As measured, Si (n-type, irradiated, annealing stage near 80 K) is found to have a vacancy migration energy of 180 meV.